The valence and conduction bands of Ga2O3 (β) are separated by about 4.85 eV. The band gap of GaAs0.25Sb0.75 is 0.68 eV.